Values from experiment

| composition | unit cell, measured |
|---|---|
| Pd4.8P | a = 5 Å, b = 7.61 Å, c = 8.42 Å |
| Al11La3 (low-temperature orthorhombic) | a = 4.43 Å, b = 13.15 Å, c = 10.13 Å |
| Ca(H2PO4)2(H2O) (triclinic) | a = 5.67 Å |
| K5.7Li4.07Nb10.23O30 (P4bm, tetragonal tungsten bronze type, 298 K) | a = 12.58 Å, c = 4.01 Å |
| Np (P4212, β, tetragonal) | a = 4.9 Å, c = 3.39 Å |
| SiO2 (powder, low quartz) | a = 4.92 Å, c = 5.42 Å |
| V4AlC3 (P63/mmc) | a = 2.93 Å, c = 22.74 Å |
| NiGeP2 (skutterudite) | a = 7.9 Å |
| Fe3C (cementite) | a = 4.52 Å, b = 5.09 Å, c = 6.74 Å |
| Ni0.2Cu0.8Fe2O4 (Fd-3m, powder, cubic spinel) | a = 8.29 Å |
| MnMg2Cl6(H2O)12 | a = 9.74 Å, c = 11.33 Å |
| Xe2F3AsF6 (monoclinic) | a = 15.44 Å, b = 8.68 Å, c = 20.89 Å |